[experimental] NaPO3 (amorphous, at 589 nm): refractive index = 1.4847
[experimental] Ta2O5 (film, at 830 nm): refractive index = 2.03
[experimental] Mn7Si3O12(OH)2 (P21/c, at 589 nm, leucophoenicite, least principal value): refractive index = 1.751
[experimental] ThO2 (film, at 546 nm, 71.3 nm film, graded-index model with dispersion formula): refractive index = 1.791
[experimental] Al2SiO5 (Pnma, at 589 nm, sillimanite, average over directions): refractive index = 1.66
[experimental] RbI (at 580 nm): refractive index = 1.68
[experimental] Ge (at 1771 nm): refractive index = 4.12
[experimental] FePO4(H2O)3 (at 589 nm, koninckite, natural, Al:Fe about 1:4.8, greatest principal value): refractive index = 1.656